{"formula": "Ni ((110) face, for CO)", "source": "lab-measured", "heat of adsorption [kcal/mol]": 32}
{"formula": "CoO (outgassed surface, for CO)", "source": "lab-measured", "heat of adsorption [kcal/mol]": 20}
{"formula": "Pt (metal-hydrogen bond energy per H atom, for H)", "source": "lab-measured", "heat of adsorption [kcal/mol]": 57}
{"formula": "Cu ((111) face, for H2)", "source": "lab-measured", "heat of adsorption [kcal/mol]": 10}
{"formula": "Cr2O3 (initial heat, low coverage, for H2, 90 K)", "source": "lab-measured", "heat of adsorption [kcal/mol]": 5.1}
{"formula": "Cr (film, initial heat, evaporated film, for H2)", "source": "lab-measured", "heat of adsorption [kcal/mol]": 45}
{"formula": "C (powder, graphite, graphitized thermal carbon black, for chloroform, 373 K)", "source": "lab-measured", "heat of adsorption [kcal/mol]": 8.9}
{"formula": "Ta (film, initial heat, evaporated film, for N2)", "source": "lab-measured", "heat of adsorption [kcal/mol]": 140}
{"formula": "Cu (polycrystal, bond energy relative to gaseous O atom, for O)", "source": "lab-measured", "heat of adsorption [kcal/mol]": 103}
{"formula": "Cu (approximate value, for H2)", "source": "lab-measured", "heat of adsorption [kcal/mol]": 8}
{"formula": "Ir ((111) face, coverage below 0.33, for CO, 298 K)", "source": "lab-measured", "heat of adsorption [kcal/mol]": 45}
{"formula": "Ag ((110) face, molecular adsorption, for O2)", "source": "lab-measured", "heat of adsorption [kcal/mol]": 9.3}
{"formula": "Pd (film, initial heat, for CO)", "source": "lab-measured", "heat of adsorption [kcal/mol]": 43}
{"formula": "Cr2O3 (initial heat, oxidized surface, for O2, 298 K)", "source": "lab-measured", "heat of adsorption [kcal/mol]": 37}
{"formula": "Cr (film, chemisorption, low coverage, for C2H4, 298 K)", "source": "lab-measured", "heat of adsorption [kcal/mol]": 102}
{"formula": "Ir ((111) face, fcc, for N)", "source": "lab-measured", "heat of adsorption [kcal/mol]": 127}
{"formula": "Li0.54Na0.33(AlO2)(SiO2)1.35 (zeolite X, zero coverage, evacuated at 400 C, partly decationized, for C2H4)", "source": "lab-measured", "heat of adsorption [kcal/mol]": 8.9}
{"formula": "Ni ((111) face, metal-N bond energy, per N atom relative to free N atoms, for N)", "source": "lab-measured", "heat of adsorption [kcal/mol]": 138}
{"formula": "Rh (zero-coverage limit, film or filament, for CO, 298 K)", "source": "lab-measured", "heat of adsorption [kcal/mol]": 44}
{"formula": "C (graphite, isosteric heat, zero-coverage limit, graphitized carbon black P-33 (2700 C), for N2, 77.5 to 90.1 K)", "source": "lab-measured", "heat of adsorption [kcal/mol]": 2.31}
{"formula": "Pd ((100) face, zero-coverage limit, for CO)", "source": "lab-measured", "heat of adsorption [kcal/mol]": 38}
{"formula": "Fe ((110) face, low coverage, dissociative adsorption, for H2)", "source": "lab-measured", "heat of adsorption [kcal/mol]": 26}
{"formula": "W ((100) face, β2 state, for H2, 78 K)", "source": "lab-measured", "heat of adsorption [kcal/mol]": 32}
{"formula": "Ni ((100) face, for CO)", "source": "lab-measured", "heat of adsorption [kcal/mol]": 30}
{"formula": "Ni (catalyst, initial differential heat, for CO2, 273 to 293 K)", "source": "lab-measured", "heat of adsorption [kcal/mol]": 9}
{"formula": "Ag ((111) face, molecular adsorption, for O2)", "source": "lab-measured", "heat of adsorption [kcal/mol]": 9.2}
{"formula": "Pd ((111) face, low coverage, constant up to 2/3 of maximum coverage, for CO)", "source": "lab-measured", "heat of adsorption [kcal/mol]": 34}
{"formula": "Ni ((110) face, isosteric, initial one-dimensionally ordered structure, for H2, 298 K)", "source": "lab-measured", "heat of adsorption [kcal/mol]": 19.5}
{"formula": "Au (per O atom relative to free atom, averaged, densest face, for O)", "source": "lab-measured", "heat of adsorption [kcal/mol]": 79}
{"formula": "Pt ((110) face, desorption energy of the beta peak, approximate, prefactor 6e14 /s, for CO)", "source": "lab-measured", "heat of adsorption [kcal/mol]": 40}
{"formula": "W (film, for O2, 298 K)", "source": "lab-measured", "heat of adsorption [kcal/mol]": 183}
{"formula": "CoO (initial heat, fast chemisorption, for CO2)", "source": "lab-measured", "heat of adsorption [kcal/mol]": 23}